Measured properties

composition, source, Curie temperature [K]
"LaBaCo2O6 (ordered perovskite, approximate)", measured, 175
"Dy0.36Er0.24Gd0.4Co2 (Fd-3m, C15, upper of two magnetic transitions)", measured, 264